K0.66Sn4.82Bi11.18Se22 by measurement -> unit cell a = 15.777 Å, b = 4.167 Å, c = 17.358 Å
Nb3Si (Pm-3n, film, A15, metastable, dc getter sputtered) by measurement -> unit cell a = 5.18 Å
Ni3Si2 (orthorhombic) by measurement -> unit cell a = 12.29 Å, b = 10.805 Å, c = 6.924 Å
V0.75Nb0.25C by measurement -> unit cell a = 4.242 Å
Tb2(OH)4SO4 (powder) by measurement -> unit cell a = 13.87 Å, b = 3.637 Å, c = 6.267 Å
NaN3 (α (monoclinic), ambient pressure, low temperature) by measurement -> unit cell a = 6.165 Å, b = 3.635 Å, c = 5.263 Å
V8C7 (P4332, ordered cubic superstructure, basic B1 subcell, half the true superstructure constant; at order-disorder transition, 1413 K) by measurement -> unit cell a = 4.202 Å
CaSeO4 (I41/a, tetragonal) by measurement -> unit cell a = 5.047 Å, c = 11.664 Å
B4C (hexagonal axes) by measurement -> unit cell a = 5.599 Å
MnBe(PO4)(OH) (väyrynenite) by measurement -> unit cell a = 5.404 Å, b = 14.514 Å, c = 4.705 Å
ScBO3 (R-3c, calcite type) by measurement -> unit cell a = 4.75 Å, c = 15.27 Å
Pr (Im-3m, β (bcc), 1071 to 1208 K) by measurement -> unit cell a = 4.13 Å